Experimental results

compound, source, elastic constant C11 [GPa]
V (bcc), experimental, 229
"Co (P63/mmc, hcp, extrapolated to room pressure from high-pressure data)", experimental, 290
K, experimental, 3.7
"Ar (solid, 82.3 K)", experimental, 2.4
"Cr (Im-3m, bcc)", experimental, 348
"In (bct, 371 K)", experimental, 42
"C (diamond, 298 K)", experimental, 1080
"NiAl (Pm-3m, B2, 1273 K)", experimental, 182
"Ti0.731Nb0.224Zr0.019Ta0.007O0.019 (Im-3m, β (bcc))", experimental, 132
KCl (300 K), experimental, 40
"Al (Fm-3m, fcc, 900 K)", experimental, 81
Ni3Fe (298 K), experimental, 246